## GaAs (for Cr)
Measured results
defect level above the valence band: 790 meV